Tl2SnS3
Bandgap: 1.44 eV

Tl2Au4S3
Bandgap: 1.63 eV